Laboratory data

K2GaP2 (monoclinic) | experimental | unit cell a = 10.215 Å, b = 14.016 Å, c = 8.636 Å
Pu (α, monoclinic, 293 K) | experimental | unit cell a = 6.184 Å, b = 4.824 Å, c = 10.973 Å
Mg(HSO4)2 (P2_1/n setting) | experimental | unit cell a = 7.299 Å, b = 8.273 Å, c = 4.94 Å
Nb3Pd0.72Se7 | experimental | unit cell a = 12.803 Å, b = 3.413 Å, c = 21.058 Å